[measured] CaAl12O19 ((001) face, about 3 wt% Ti, Fe, Si, Mg oxide impurities): Vickers hardness = 16.3 GPa
[measured] SiC (ceramic, hot-pressed): Vickers hardness = 25 GPa
[measured] Y3Al5O12 (ceramic): Vickers hardness = 12 GPa
[measured] Cr3C2 (orthorhombic, load 0.05 kgf): Vickers hardness = 13 GPa
[measured] NbC0.77 (Fm-3m, B1 (NaCl), prepared by gas carburization of metal, 300 K): Vickers hardness = 33 GPa
[measured] CuAl (η, load-independent hardness, corrected for indentation size effect): Vickers hardness = 6.18 GPa
[measured] MgAl2O4 (polycrystal): Vickers hardness = 14.1 GPa
[measured] LaB6 (polycrystal, load 24.5 N, approximate temperature, 1900 K): Vickers hardness = 3.6 GPa
[measured] B (γ-B28): Vickers hardness = 50 GPa
[measured] Si (Fd-3m, (111) face, diamond cubic, harder of two indenter orientations 45 deg apart): Vickers hardness = 12.5 GPa
[measured] YB6: Vickers hardness = 15.69 GPa
[measured] CrN (film, ion-plating sputtered, 5.12 um on tool steel): Vickers hardness = 30 GPa